Laboratory data

formula, source, Curie-Weiss temperature [K]
CrBr3 (Curie-Weiss fit above about 130 K), measured, 54
"DyCoO3 (powder, fit 365-625 K, 365 to 625 K)", measured, -47
"Fe0.5W0.5O1.5F1.5 (powder, annealed 45 h at 600 C, disordered)", measured, -218
"Nd2Sn2O7 (Fd-3m, pyrochlore)", measured, -0.2
"Mn3Zn0.8Co0.2N (Pm-3m, polycrystal, antiperovskite)", measured, 200
Pr2(SO4)3 (fit at 293-673 K with temperature-independent term), measured, -41
K2FeF5, measured, -125
MnUO4 (Imma), measured, -8
"CeZn (Pm-3m, CsCl type)", measured, 11
NdRhIn5 (along [001]), measured, 5.6
(NH4)2Mn(SO4)2(H2O)6 (Curie-Weiss law valid above 1 K), measured, 0
ErAu2 (I4/mmm), measured, -4